Reported measurements

As measured, Xe (cubic closest-packed, for Xe-Xe) is found to have a bond length of 4.41 Å.

(ClS)2N(MoCl5(NSCl)) (P21/c, in cation, S(2)-Cl(7), for S-Cl) was studied experimentally, and its bond length equals 1.985 Å.

GdFe2 (for Gd-Gd) was studied experimentally, and its bond length equals 3.2 Å.

CdO (for Cd-O) was studied experimentally, and its bond length equals 2.34 Å.

DyAs (Fm-3m, NaCl type (B1), for Dy-As) was studied experimentally, and its bond length equals 2.895 Å.

Cu2Cl(OH)3 (Pnma, atacamite, shortest Cu-Cl, Cu(2) site, for Cu-Cl) was studied experimentally, and its bond length equals 2.75 Å.

YBa2Cu4O8 (Cmmm, Y-124, Cu2-O1 bond, apical, for Cu-O) was studied experimentally, and its bond length equals 2.276 Å.

As measured, Bi10Co16O38 (I23, powder, gamma-Bi2O3 type, tetrahedral 2a site, for Co-O) is found to have a bond length of 1.87 Å.

As measured, HgNH2Br (Pmm2, powder, for Hg-N) is found to have a bond length of 2.07 Å.

As (R-3m, A7 (rhombohedral), for As-As, 295.6 K) was studied experimentally, and its bond length equals 2.504 Å.

PuMn2 (Fd-3m, Cu2Mg type, for Mn-Mn) was studied experimentally, and its bond length equals 2.578 Å.

FeF2 (rutile type, other two of the six M-X bonds, for Fe-F) was studied experimentally, and its bond length equals 2.002 Å.

As measured, Zr(SO4)2(H2O) (P-1, γ, S(1)-O(7), for S-O) is found to have a bond length of 1.49 Å.

Mg2SiO4 (beta, average, non-bridging oxygen, for Si-O) was studied experimentally, and its bond length equals 1.63 Å.

NaAlSi3O8 (high albite (feldspar), mean of 4 bonds, T1o site, for (Al0.25Si0.75)-O) was studied experimentally, and its bond length equals 1.649 Å.

As measured, TiO2 (Pbca, brookite, Ti-O(IIa) bond, longest, for Ti-O, 553 K) is found to have a bond length of 2.043 Å.